Measured properties

composition, source, Young's modulus [GPa]
"Al (polycrystal, rolled)", experimental, 70